## TiO2 (P42/mnm, rutile, specific gravity)
Lab-measured results
density: 4.249 g/cm³